According to lab measurements, ZnO (P63mc, wurtzite, C exciton, 4.2 K) has an exciton binding energy of 0.058 eV.
In the laboratory, ZnO (P63mc, wurtzite, B exciton, from n=2 state, hydrogenic) shows an exciton binding energy of 0.057 eV.
According to lab measurements, ZnP2 (black modification (type 2), Rydberg constant of C exciton series, E parallel to c, 2 K) has an exciton binding energy of 0.048 eV.
In the laboratory, ZnO shows an exciton binding energy of 0.06 eV.
In the laboratory, NaI (n=1 Frenkel exciton) shows an exciton binding energy of 0.3 eV.
In the laboratory, CuAl0.3Ga0.7Se2 (A exciton, 10 K) shows an exciton binding energy of 0.027 eV.